| formula | density [g/cm³], experimental |
|---|---|
| Mg9Si4O16F2 (clinohumite, X-ray density) | 3.211 |
| OsO4 (monoclinic) | 4.91 |
| MnCO3 (R-3c, rhodochrosite, at STP) | 3.7 |
| ZrH1.5 | 5.7 |
| Ge (solid at melting point, 1210 K) | 5.26 |
| NH4Eu(SO4)2(H2O)4 (298 K) | 2.68 |
| Cr (X-ray density from lattice parameter) | 7.2 |
| AgMg(H2O)2BP2O8(H2O) (hexagonal, X-ray density from cell) | 3.144 |
| YbB6 (Pm-3m, cubic, CsCl type) | 5.56 |
| Cu (from specific gravity) | 8.94 |
| B (fibres deposited by thermal decomposition) | 2.3 |
| Ca (Im-3m, bcc, 753 K) | 1.52 |